Experimental results

According to lab measurements, Zn0.6Mn2.4O4 has a Curie-Weiss temperature of -640 K.
According to lab measurements, DyCu2In (Fm-3m, L2_1 (Heusler)) has a Curie-Weiss temperature of -21 K.
According to lab measurements, Eu0.99Gd0.01Se (3.1e+18 carriers per cm³) has a Curie-Weiss temperature of 20 K.
According to lab measurements, CoF2 (P42/mnm, rutile) has a Curie-Weiss temperature of -53 K.
In the laboratory, UPd2Ge2 (I4/mmm, ThCr2Si2 type) shows a Curie-Weiss temperature of -81 K.
According to lab measurements, NpRh3 (Pm-3m, polycrystal, AuCu3 type, Curie-Weiss fit, 125-300 K) has a Curie-Weiss temperature of -483 K.
According to lab measurements, NpFe2 (Fd-3m, cubic Laves phase (MgCu2 type)) has a Curie-Weiss temperature of 523 K.
In the laboratory, NdOs4Sb12 (Im-3, filled skutterudite, approximate, low-temperature Curie-Weiss fit below about 50 K) shows a Curie-Weiss temperature of 1 K.
In the laboratory, La0.83Sr0.13MnO2.98 (rhombohedral perovskite) shows a Curie-Weiss temperature of 308 K.
According to lab measurements, UCd11 has a Curie-Weiss temperature of -23 K.
In the laboratory, CeIn3 shows a Curie-Weiss temperature of -50 K.
In the laboratory, RbCoF3 (Pm-3m) shows a Curie-Weiss temperature of -180 K.